{"formula": "LiAlSiO4 (mean, 293 to 973 K)", "source": "measured", "linear thermal expansion coefficient [10⁻⁶/K]": -6.4}